SrRh4Sb11Sn (Im-3, filled skutterudite) by measurement -> unit cell a = 9.236 Å
PtBi2 (cubic) by measurement -> unit cell a = 6.696 Å
Cd2B2O5 (triclinic) by measurement -> unit cell a = 6.36 Å, b = 9.95 Å, c = 3.45 Å
U3O7 (β, tetragonal) by measurement -> unit cell a = 5.371 Å
LaNi9Mg2 (R-3m, PuNi3 type) by measurement -> unit cell c = 23.866 Å
MoN0.45 (film, cubic, poorly crystalline, on fused silica, N/Mo from RBS) by measurement -> unit cell a = 4.19 Å
PrSrFeO4 (I4/mmm, K2NiF4 type) by measurement -> unit cell a = 3.838 Å, c = 12.597 Å
Gd2O3 (monoclinic) by measurement -> unit cell a = 14.061 Å, b = 3.566 Å, c = 8.76 Å
MgAl2S4 by measurement -> unit cell a = 3.67 Å, c = 36 Å
Cs24In12Nb2As18 (triclinic) by measurement -> unit cell a = 9.519 Å, b = 9.54 Å, c = 25.16 Å
I2 (orthorhombic, 291 K) by measurement -> unit cell a = 4.786 Å, b = 7.265 Å, c = 9.791 Å
Fe1.1Te (P4/nmm, tetragonal, LiOH type) by measurement -> unit cell a = 3.82 Å, c = 6.281 Å